Laboratory data

As measured, AlP (F-43m, zincblende, 300 K) is found to have a density of 2.4 g/cm³.